Experimental results

As measured, InSb (at 9000 nm, 300 K) is found to have an extinction coefficient of 0.0019.

As measured, SiC (at 10000 nm, in the basal plane) is found to have an extinction coefficient of 0.034.

As measured, Al (at 488 nm) is found to have an extinction coefficient of 5.8.